Values from experiment

In the laboratory, MnO (rock salt) shows a Néel temperature of -153 °C. In the laboratory, FeS shows a Néel temperature of 305 °C. According to lab measurements, FeOOH (goethite, approximate) has a Néel temperature of 120 °C. According to lab measurements, Fe2O3 (hematite (α), canted antiferromagnet) has a Néel temperature of 675 °C. In the laboratory, MnAl (τ, disordered fcc, near-stoichiometric composition, disordered) shows a Néel temperature of 260 °C. In the laboratory, CuFeS2 (chalcopyrite) shows a Néel temperature of 550 °C. According to lab measurements, FeS (P63/mmc, NiAs type) has a Néel temperature of 325 °C. In the laboratory, FeOOH (α, goethite) shows a Néel temperature of 120 °C. According to lab measurements, BiFeO3 (G-type) has a Néel temperature of 370 °C. According to lab measurements, FeBO3 (easy-plane weak ferromagnet below this temperature) has a Néel temperature of 75 °C. According to lab measurements, Ni0.5Mn0.5 (polycrystal, annealed) has a Néel temperature of 797 °C. In the laboratory, Fe2O3 (hematite, canted antiferromagnet, listed as Curie temperature) shows a Néel temperature of 680 °C. In the laboratory, CrSb (P63/mmc, NiAs type) shows a Néel temperature of 420 °C. According to lab measurements, V2O3 (ceramic, coincides with semiconductor-metal transformation) has a Néel temperature of -100 °C.